Experimental results

Researchers measured TlBr0.42I0.58 (CsCl type) and found that its Knoop hardness is 40 kgf/mm².
Researchers measured C (Fd-3m, diamond, nominal value) and found that its Knoop hardness is 8000 kgf/mm².
Researchers measured Cr (Im-3m, (111) face, bcc, along [11-2]) and found that its Knoop hardness is 123 kgf/mm².
When UN (Fm-3m, B1, 100 g load) is measured, the Knoop hardness is 580 kgf/mm².
Researchers measured BN (cubic) and found that its Knoop hardness is 5000 kgf/mm².
Researchers measured TiSi2 (100 g load) and found that its Knoop hardness is 870 kgf/mm².
When SiO2 (quartz, approximate value) is measured, the Knoop hardness is 1000 kgf/mm².
When Y2O3 (cubic, 1373 K) is measured, the Knoop hardness is 170 kgf/mm².
When LiF (Fm-3m, (111) face, rocksalt, along [1-10]) is measured, the Knoop hardness is 93 kgf/mm².
When Zn (hcp) is measured, the Knoop hardness is 56 kgf/mm².
Researchers measured Al2O3 (500 g load) and found that its Knoop hardness is 2000 kgf/mm².
Researchers measured TlCl and found that its Knoop hardness is 13 kgf/mm².
Researchers measured CaF2 (fluorite) and found that its Knoop hardness is 200 kgf/mm².
Researchers measured B4C and found that its Knoop hardness is 3500 kgf/mm².
When UO2 (cubic) is measured, the Knoop hardness is 525 kgf/mm².
When BN (cubic, abrasive grain) is measured, the Knoop hardness is 4500 kgf/mm².